formula, source, Knoop hardness [kgf/mm²]
"GaAs (cubic, 298 K)", experimental, 750
MgF2 (P42/mnm), experimental, 576
"MgO (polycrystal, hot-pressed)", experimental, 640
"SiC (100 g load, approximate)", experimental, 2500
"CdTe (polycrystal, hot-pressed)", experimental, 40
"B4C (HK-0.1, load 0.1 kgf)", experimental, 3000
Ti5Si3 (100 g load), experimental, 986
B4C (100 g load), experimental, 2760